Reported measurements

compound	band gap (measured) [eV]
Cs3BAs2 (monoclinic)	1.8
GaSb (zincblende, direct, T up to about 10 K, 10 K)	0.81
CuInSe2 (free-exciton line plus 7.5 meV binding energy, photoluminescence, 4.2 K)	1.05
CuGaS2	2.33
Ga0.33In0.67As0.70P0.30	0.92
CdTe (one of two polymorphs, 298 K)	1.5
PbSe (direct, near 0 K, 0 K)	0.15
NiS2	0.27